Gap
- Mo2Ti2AlC3: 0 eV
- AlF3: 11.0 eV